Laboratory data

[lab-measured] Mg2Si: melting point = 1100 °C
[lab-measured] K2(SO4)0.35(WO4)0.65 (solid solution at melting-curve minimum): melting point = 884 °C
[lab-measured] NaNbO3 (upper end of liquidus in NaNbO3-BaNb2O6 system): melting point = 1420 °C
[lab-measured] MgSiO3 (protoenstatite, incongruent, to forsterite and melt): melting point = 1560 °C
[lab-measured] K3TiF7: melting point = 890 °C
[lab-measured] K3BiCl6 (α): melting point = 580 °C
[lab-measured] Li4Sn: melting point = 765 °C
[lab-measured] Cl2O7 (solid): melting point = -90 °C
[lab-measured] N2H4(HNO3)2 (solid, rapid heating; decomposes from 80 C if heated slowly): melting point = 104 °C
[lab-measured] XeO3F2 (solid): melting point = -54 °C
[lab-measured] Ga2O3 (β): melting point = 1800 °C
[lab-measured] Sr2Si: melting point = 1010 °C
[lab-measured] CdSO4: melting point = 1000 °C
[lab-measured] SiBr4: melting point = 5 °C
[lab-measured] HfC (Fm-3m, NaCl type): melting point = 3830 °C
[lab-measured] PtSb2 (congruent): melting point = 1210 °C